Values from experiment

- CaH2 (298 K): standard entropy (experimental) 41 J/(mol K)
- InBr3 (298 K): standard entropy (experimental) 179 J/(mol K)
- Ca4Al2(CO3)(OH)12(H2O)3 (AFm, 298 K): standard entropy (experimental) 641 J/(mol K)
- LiBH4: standard entropy (experimental) 76 J/(mol K)
- B (crystalline boron): standard entropy (experimental) 5.9 J/(mol K)
- FeV2O4 (298 K): standard entropy (experimental) 157 J/(mol K)
- Sr: standard entropy (experimental) 56 J/(mol K)
- C60 (fullerene, 298 K): standard entropy (experimental) 426 J/(mol K)
- ZnTiO3 (298 K): standard entropy (experimental) 95 J/(mol K)
- ZnF2: standard entropy (experimental) 74 J/(mol K)
- Li2Si2O5 (298.15 K): standard entropy (experimental) 126 J/(mol K)
- CsF (298 K): standard entropy (experimental) 93 J/(mol K)
- CeO2 (cubic, 298 K): standard entropy (experimental) 62 J/(mol K)
- VB (298 K): standard entropy (experimental) 29 J/(mol K)
- Os (hcp, 298 K): standard entropy (experimental) 33 J/(mol K)
- Ge (cubic, 298.15 K): standard entropy (experimental) 31 J/(mol K)
- CsI3 (orthorhombic): standard entropy (experimental) 238 J/(mol K)
- Cu2O (298 K): standard entropy (experimental) 93 J/(mol K)
- NH4F (solid, 298 K): standard entropy (experimental) 72 J/(mol K)
- TiO2 (rutile, 298 K): standard entropy (experimental) 51 J/(mol K)
- NaI (298 K): standard entropy (experimental) 98 J/(mol K)
- BaC2 (tetragonal, 298 K): standard entropy (experimental) 89 J/(mol K)
- CdO (298 K): standard entropy (experimental) 55 J/(mol K)
- PuTe (298 K): standard entropy (experimental) 108 J/(mol K)